Task: give the experimental result for Cu0.6Mg0.4Al2O4 (Fd-3m, spinel, quenched from 1173 K).
Answer: unit cell a = 8.08 Å

Task: give the experimental result for Ca2B(OH)4AsO4 (I-4, cahnite).
Answer: unit cell a = 7.1 Å, c = 6.19 Å

Task: give the experimental result for KNaSO4 (P-3m1).
Answer: unit cell a = 5.64 Å

Task: give the experimental result for Tl2S (R3, carlinite).
Answer: unit cell a = 12.12 Å, c = 18.18 Å